[experimental] Po (Pm-3m, simple cubic, 298 K): unit cell = a = 3.34 Å
[experimental] CuSm3SiS7 (hexagonal): unit cell = a = 10.02 Å
[experimental] Zn6Mg3Gd (Z-phase, hexagonal): unit cell = a = 14.63 Å, c = 8.76 Å
[experimental] Ag3In (P63/mmc, ζ, hcp, disordered phase, 25 at.% In alloy, above 300 C): unit cell = a = 2.95 Å, c = 4.8 Å
[experimental] PtPb4 (P4/nbm): unit cell = a = 6.66 Å, c = 5.97 Å
[experimental] Gd3InS6 (Sm3InS6 type): unit cell = a = 16.86 Å, b = 13.86 Å, c = 4.03 Å
[experimental] Mn2O3 (Ia-3, cubic bixbyite, 702 K): unit cell = a = 9.44 Å
[experimental] BaMo6S8 (powder, Chevrel phase, triclinic, 19 K): unit cell = a = 6.7 Å, b = 6.65 Å, c = 6.57 Å